Values from experiment

MgH2 by measurement -> formation enthalpy -74 kJ/mol
SnO (298 K) by measurement -> formation enthalpy -286 kJ/mol